Experimental results

Ta (bcc) | measured | volume thermal expansion coefficient 19 10⁻⁶/K
Zn (298 K) | measured | volume thermal expansion coefficient 99 10⁻⁶/K